Laboratory data

compound	refractive index (experimental)
Sr1.51Ba0.26Ca0.19Na0.09K0.04Al4.12Fe0.02Si11.89O32(H2O)10.07 (P21/m, at 589 nm, brewsterite, least principal value)	1.506
CuGaSe2 (at 6000 nm, in the basal plane)	2.7133
NaF (average index)	1.32
Si (at 2600 nm)	3.4
SiC (at 589 nm, hexagonal, in the basal plane)	2.654
Ge (infrared transmission region)	4.1
Ca2B5SiO9(OH)5 (at 589 nm, howlite, greatest principal value)	1.605
SbI3 (R-3, at 671 nm, in the basal plane)	2.78
YAlO3 (Nd-doped, along b)	1.911
SnTe (at 632.8 nm)	3.257
WSe2	4.5
C (Fd-3m, diamond, visible range)	2.42
SiO2 (amorphous, fused silica, approximate)	1.4
ZnS (P63mc, at 589 nm, wurtzite, in the basal plane)	2.36
LiNbO3 (at 589 nm, in the basal plane)	2.33
As2S3 (amorphous, film, at 627 nm, 298 K)	2.8337